[lab-measured] PdCl2: formation enthalpy = -39 kcal/mol
[lab-measured] Ni(NO3)2 (298 K): formation enthalpy = -101.5 kcal/mol